Laboratory data

Q: What core-level binding energy has been measured for Dy (4s, for Dy)?
A: 414.2 eV.

Q: What core-level binding energy has been measured for Co3O4 (2p3/2, for Co)?
A: 779.6 eV.

Q: What core-level binding energy has been measured for S (S 2p1/2,3/2 doublet, position of maximum; S8; referenced to C 1s at 284.0 eV, for S)?
A: 162.9 eV.

Q: What core-level binding energy has been measured for Ca3(VO4)2 (powder, O 1s, for O)?
A: 529.7 eV.

Q: What core-level binding energy has been measured for C (graphite, 1s, relative to Fermi level, for C)?
A: 284.3 eV.

Task: give the experimental result for La0.50Sr0.50CrO3 (3d5/2, C 1s at 284.8 eV, for La).
Answer: core-level binding energy 834.3 eV

Task: give the experimental result for LiNi0.65Co0.15Mn0.2O2 (R-3m, 2p3/2, Ni3+ component, for Ni).
Answer: core-level binding energy 855.1 eV

Task: give the experimental result for Ru (4p1/2, for Ru).
Answer: core-level binding energy 46.5 eV

Task: give the experimental result for CdTe (Te 3d5/2, bulk value, for Te).
Answer: core-level binding energy 572.7 eV

Task: give the experimental result for Na2B4O7 (1s, for B).
Answer: core-level binding energy 192 eV

Q: What core-level binding energy has been measured for La2O3 (powder, La 3d, lowest-energy peak, surface partly hydroxide and carbonate, for La)?
A: 835.9 eV.

Task: give the experimental result for Co (2s, for Co).
Answer: core-level binding energy 925.3 eV

Q: What core-level binding energy has been measured for FeS1.6Se0.4 (powder, 2p1/2, bulk disulfide, for S)?
A: 163.9 eV.

Q: What core-level binding energy has been measured for Sr (4s1/2, for Sr)?
A: 38 eV.

Task: give the experimental result for Pt (4p1/2, for Pt).
Answer: core-level binding energy 608 eV

Q: What core-level binding energy has been measured for Tb (4p1/2, for Tb)?
A: 322.4 eV.

Task: give the experimental result for Cu (2p3/2, for Cu).
Answer: core-level binding energy 933 eV

Task: give the experimental result for Pu2O3 (4f5/2 main line, for Pu).
Answer: core-level binding energy 437.4 eV

Task: give the experimental result for SbSI (powder, 2p, C 1s at 284.5 eV, for S).
Answer: core-level binding energy 161.2 eV

Task: give the experimental result for Fe (2p3/2, metal under thin anodic oxide layer, for Fe).
Answer: core-level binding energy 707 eV

Q: What core-level binding energy has been measured for Au (4f7/2, calibration reference, for Au)?
A: 84 eV.

Q: What core-level binding energy has been measured for TaC (film, 4f7/2, for Ta)?
A: 23.4 eV.

Task: give the experimental result for As (As 3d, for As).
Answer: core-level binding energy 41.6 eV

Q: What core-level binding energy has been measured for Au (4f7/2, spectrometer calibration line, for Au)?
A: 84 eV.